Experimental results

composition, source, unit cell
"Na2ZrSi3O9(H2O)2 (P63/mmc, catapleiite, hexagonal)", lab-measured, "a = 7.39 Å, c = 10.05 Å"
"Zn (P63/mmc, hcp)", lab-measured, "a = 2.66 Å, c = 4.937 Å"
"Mn2P (P-62m, Fe2P type (C22))", lab-measured, a = 6.09 Å
"V0.985Al0.015O2 (T (triclinic), triclinic C-centred cell, 298 K)", lab-measured, "a = 9.06 Å, b = 5.772 Å, c = 4.52 Å"
MnTa2O6 (columbite), lab-measured, b = 5.759 Å
"Pu13Th6 (powder, ζ, orthorhombic, formula tentative, phase contains 30-33 at.% Th)", lab-measured, "a = 9.82 Å, b = 8.164 Å, c = 6.681 Å"
"PuOS (P4/nmm, PbFCl type)", lab-measured, "a = 3.8 Å, c = 6.59 Å"
"Ga(OH)3 (Im-3, söhngeite)", lab-measured, a = 7.47 Å
"YBa2Cu3O7 (ceramic, orthorhombic, oxygen content 7-δ, 298 K)", lab-measured, "a = 3.82 Å, b = 3.89 Å, c = 11.67 Å"
ZrS2 (octahedral coordination), lab-measured, "a = 3.662 Å, c = 5.813 Å"
"NdFe12B6 (R-3m, SrNi12B6 type)", lab-measured, "a = 9.605 Å, c = 7.545 Å"
Dy2Fe2Si2C, lab-measured, "a = 10.581 Å, b = 3.912 Å, c = 6.734 Å"
"ZnO (P63mc, film, wurtzite, Al-doped, on SrTiO3, deposited at 600 C, 300 K)", lab-measured, "a = 3.25 Å, c = 5.2 Å"
"Ru2Ge3 (orthorhombic, Pbcn setting)", lab-measured, "a = 11.436 Å, b = 9.238 Å, c = 5.716 Å"
FeCO3 (siderite), lab-measured, "a = 4.72 Å, c = 15.46 Å"
"Sr10(PO4)6Cl2 (P63/m, apatite)", lab-measured, c = 7.206 Å
"WO3 (β (orthorhombic), phase stable 320 to 720 C)", lab-measured, "a = 7.341 Å, b = 7.57 Å, c = 7.754 Å"
Li3AsO4 (orthorhombic), lab-measured, "a = 6.279 Å, b = 10.768 Å, c = 4.955 Å"
"GaV3 (Pm-3n, A15)", lab-measured, a = 4.816 Å
Gd2Co2.9Ga0.1 (La2Ni3 type), lab-measured, "a = 5.315 Å, b = 9.613 Å, c = 7.169 Å"
"AgCl (Fm-3m, rock salt)", lab-measured, a = 5.556 Å
NaBePO4 (beryllonite), lab-measured, "a = 8.16 Å, b = 7.79 Å, c = 14.08 Å"
Ca2Al0.57Fe1.43O5, lab-measured, "a = 5.38 Å, b = 14.61 Å, c = 5.588 Å"
"Sm3S4 (I-43d, Th3P4 type, stoichiometric)", lab-measured, a = 8.523 Å